Measured properties

HfN (Fm-3m, rock salt) | measured | Vickers or Knoop hardness 16 GPa